{"formula": "Ba3CaCuSi6O17 (shortest of several, for Ba-O)", "source": "measured", "bond length [Å]": 2.63}
{"formula": "Br2Sb3F16 (within the Br2+ cation, for Br-Br)", "source": "measured", "bond length [Å]": 2.15}